Measured properties

Measurements on Mo3Si (293 K) yield a thermal conductivity of 39.7 W/(m K).